Laboratory data

Researchers measured CdCO3 (otavite, along c, 293 to 593 K) and found that its linear thermal expansion coefficient is 23 10⁻⁶/K.